SmTaO4
Band gap: 3.68 eV

EuO
Band gap: 1.12 eV